Experimental results

Pb (99%+ purity, 293 K) by measurement -> resistivity 21 μΩ cm
W (3300 K) by measurement -> resistivity 100 μΩ cm